Values from experiment

EuS (Fm-3m, cubic) by measurement -> melting point 2831 K
Sn (polycrystal, 99.8% minimum purity) by measurement -> melting point 505 K